Experimental results

By experiment, one obtains for InP (F-43m, sphalerite) a hole mass of 0.4 m_e.